Laboratory data

Experiments find that KI has a zone-centre TO phonon of 95.6 cm⁻¹.